- InSb (F-43m, zincblende, approximate, doping below 1e15 cm-3, 77 K): electron mobility (experimental) 400000 cm²/(V s)